Laboratory data

| compound | melting point [°C], experimental |
|---|---|
| Ti(OTeF5)4 | 84 |
| Ti (β bcc) | 1668 |
| NdB4 (P4/mbm, ThB4 type, incongruent) | 2350 |
| Pm (β, bcc) | 1042 |
| Sr0.7Nd0.3Al0.35Nb0.35Ga0.3O3 (cubic perovskite) | 1582 |
| MnSe (cubic) | 1460 |
| Fe2Ta | 1777 |
| Ti | 1660 |
| P2O5 (M (volatile form), metastable form, under own vapour pressure (about 4.7 atm)) | 420 |
| Te (crystalline) | 449.8 |
| CsI (Pm-3m, CsCl type) | 627 |
| SiO | 1705 |